Measurements on Ti2(PO4)2O(H2O) yield a monoclinic angle β of 121.48 °.
Measurements on Rh3S4 (kingstonite, monoclinic) yield a monoclinic angle β of 109 °.
By experiment, one obtains for Ag2FeSiS4 (monoclinic) a monoclinic angle β of 90.614 °.
By experiment, one obtains for NbCl4 (I2/m setting) a monoclinic angle β of 91.92 °.
Measurements on Cu3(OH)2(CO3)2 (azurite) yield a monoclinic angle β of 92.4 °.
Measurements on ZrCl4 (monoclinic) yield a monoclinic angle β of 109.3 °.
By experiment, one obtains for YbO(OH) (monoclinic) a monoclinic angle β of 109.4 °.
By experiment, one obtains for Na2LiCuF6 (cryolite type) a monoclinic angle β of 90.3 °.